| Crystal | E_g (eV) |
|---|---|
| Tl2Ge2Se5 | 2.0 |
| TlFeSe2 | 0.68 |
| thallium tetrathiophosphate (Tl3PS4) | 2.2 |
| thallium monobromide (TlBr) | 2.68 |